Table 2. Band gap of some solids
Material	Eg (eV)
Pb5Ge3O11	3.2
PdPS	1.4
Pd3B	0
PdSn	0